Measured properties

| composition | Curie temperature [K], measured |
|---|---|
| CrBe12 (tetragonal MoBe12 type) | 50 |
| Ni2MnSb | 360 |
| MnAs (simultaneous structural change from MnP type to NiAs type on cooling) | 318 |
| SmCo1.4Cu3.6 (annealed at 1020 C for 10 min) | 225 |
| TbFe0.8Mn1.2 (Fd-3m, powder, C15 (MgCu2 type)) | 261 |
| Ho2Co7B3 | 329 |
| Fe2O3 (γ) | 848 |
| GdCo5 | 1030 |
| HgCr1.9In0.1Se4 | 96 |
| Ho(OH)3 | 2.54 |
| La0.667Sr0.333MnO3 (perovskite, approximate) | 380 |
| GdN (Fm-3m, rock salt) | 69 |
| Tb0.32Y0.48Sm0.2Fe2 | 609 |
| La0.7Sr0.15Ba0.15MnO3 | 316 |
| La0.83Sr0.17MnO3 (film, approximate, from resistive transition, 400 nm epitaxial film on LaAlO3) | 320 |
| GaMo4S8 (ferromagnetic and cycloidal order below Tc) | 19 |
| Dy0.48Er0.32Gd0.2Co2 (Fd-3m, C15, upper of two magnetic transitions) | 179 |
| Co2FeGa | 1100 |
| Gd5Si2Ge2 (first-order magnetostructural transition, approximate) | 270 |
| La2Fe14B | 516 |
| SmFe4Sb12 (polycrystal, filled skutterudite, sample probably Sm-deficient) | 45 |
| Fe0.977Sn0.023 | 1041 |
| La0.5Eu0.1Ca0.3Sr0.1MnO3 (Pnma, ceramic, orthorhombic perovskite) | 175 |
| LaMn0.9Ga0.1O3 (polycrystal, orthorhombic perovskite, approximate, from magnetisation) | 125 |